Laboratory data

Measurements on SiC (at 616 nm, uniaxial polytype, not named, along c) yield a refractive index of 2.682.